composition, source, activation energy of ionic conduction [kcal/mol]
"RbTaWO6 (ceramic, pyrochlore-related, for Rb, 573 to 973 K)", measured, 21
Zr0.9Sc0.2O2.1 (for O), measured, 14.9
"KH2AsO4 (for H, along a)", measured, 13.6
"RbCu3Cl4 (for Cu, 298 K)", measured, 4.38
"Na3AlF6 (cryolite, cubic, below 880 C; Na and F ions may both contribute, 833 to 1153 K)", measured, 28
"Cu2HgI4 (for Cu, 340 K)", measured, 13.6